ThNiAsN (undoped) was studied experimentally, and its superconducting temperature equals 4.3 K.

As measured, Rb0.33WO3 (onset, approximate) is found to have a superconducting temperature of 1.75 K.

Bi2Sr2CaCu2O8 (film, Bi-2212, zero resistance, partial-melt thick film on Ag-alloy tape, slightly over-oxygenated) was studied experimentally, and its superconducting temperature equals 84 K.

As measured, Bi2Sr2Ca2Cu3O10 (2223, zero resistance, oxygen content nominal) is found to have a superconducting temperature of 110 K.

CsRb2C60 (fcc, diamagnetic onset) was studied experimentally, and its superconducting temperature equals 31 K.

CeCoIn5 was studied experimentally, and its superconducting temperature equals 2.24 K.

CaLaBaCu2.79Fe0.21O7 was studied experimentally, and its superconducting temperature equals 39 K.

YBa2Cu3O7 (bulk, slightly oxygen-deficient O7-delta) was studied experimentally, and its superconducting temperature equals 92 K.

As measured, Tl2Ba2Ca2Cu3O10 (Tl-2223, oxygen content 10+y) is found to have a superconducting temperature of 125 K.

(V0.927Co0.073)3Ga (Pm-3n, Cr3Si type) was studied experimentally, and its superconducting temperature equals 8.4 K.

As measured, La3Ir4Sn13 (Pr3Rh4Sn13 type, cP40) is found to have a superconducting temperature of 2.6 K.

As measured, TlBa2Ca2Cu3O9 (film, epitaxial on LaAlO3, approximate) is found to have a superconducting temperature of 100 K.

Sr2RuO4 (first report, lower-purity sample) was studied experimentally, and its superconducting temperature equals 0.93 K.

YBa2Cu3O7 (ceramic, as sintered) was studied experimentally, and its superconducting temperature equals 90.8 K.

Mo0.23Re0.77 (I-43m, A12) was studied experimentally, and its superconducting temperature equals 9.25 K.

As measured, Nb3S4 (hexagonal) is found to have a superconducting temperature of 3.83 K.

As measured, GaV3.34 (Pm-3n, A15) is found to have a superconducting temperature of 13 K.

Ti0.985Fe0.015 (α^m (martensitic, hexagonal), transition midpoint) was studied experimentally, and its superconducting temperature equals 2.8 K.

Ir0.96Pt0.04Te2 (P-3m1, CdI2 type, trigonal, approximate, highest in the Pt-doped series) was studied experimentally, and its superconducting temperature equals 3.2 K.

BaSi2 (trigonal, onset) was studied experimentally, and its superconducting temperature equals 6.8 K.

As measured, Zr3Au (Pm-3n, A15, highest reported, composition may deviate from 3:1) is found to have a superconducting temperature of 0.9 K.

NbC (face-centred cubic) was studied experimentally, and its superconducting temperature equals 10.1 K.

As measured, YBa2Cu3O7 (film, 500 A film on LaAlO3) is found to have a superconducting temperature of 91.4 K.

Bi2Sr2Ca3Cu4O12 (Bi-2234, highest reported, possibly Pb-doped) was studied experimentally, and its superconducting temperature equals 90 K.